Al (99.45% pure, annealed) was studied experimentally, and its Young's modulus equals 69 GPa.
As measured, (ZrO2)0.98(Y2O3)0.01(Nd2O3)0.01 (ceramic, tetragonal, coated starting powder) is found to have a Young's modulus of 179 GPa.
As measured, Au (along [100]) is found to have a Young's modulus of 41 GPa.
Tm (P63/mmc, hcp, 300 K) was studied experimentally, and its Young's modulus equals 74 GPa.
As measured, SiC (approximate, Oliver-Pharr analysis, 298 K) is found to have a Young's modulus of 370 GPa.
As measured, P (black phosphorus, few-layer flake (phosphorene), along armchair) is found to have a Young's modulus of 46 GPa.
Si3N4 (ceramic, hot pressed, commercial grade) was studied experimentally, and its Young's modulus equals 320 GPa.
B (reinforcement, strength listed for filament form) was studied experimentally, and its Young's modulus equals 441 GPa.